Bandgap
- UPt: 0 eV
- uranium diboride (UB2): 0 eV